Reported measurements

composition, source, formation enthalpy [kJ/mol]
"Sn (Fd-3m, gray, relative to white tin, 298 K)", measured, -2.1
Se2O5 (298.15 K), measured, -415
Hf2Si (298 K), measured, -190
PuC2 (298 K), measured, -35
"ZnS (P63mc, wurtzite, 298 K)", measured, -192
Bi2Te3 (298 K), measured, -84
HReO4 (298 K), measured, -762
KWF6, measured, -2220
"PrNi (Cmcm, CrB type)", measured, -56
Ba(ClO3)2, measured, -740
B4C, measured, -74
SrS (298 K), measured, -452
CaI2(NH3)6, measured, -1210
B2O3 (298 K), measured, -1260
NiSi2, measured, -87
GaBr3NH3 (298 K), measured, -566
"CaC2 (tetragonal, 298 K)", measured, -63
"HgS (α, trigonal)", measured, -59
LiBH4, measured, -185
"Cu5FeS4 (bornite, 298.15 K)", measured, -355
RbF (298 K), measured, -549
Ag2SeO3 (298.15 K), measured, -363
NaNO3 (298 K), measured, -468
Ca2SiO4 (298 K), measured, -2320